Reported measurements

| composition | piezoelectric coefficient d31 [pC/N], lab-measured |
|---|---|
| PbMg0.2333Nb0.4667Ti0.3O3 (poled single crystal, 298 K) | -921 |
| BaTiO3 (ceramic, 298 K) | -78 |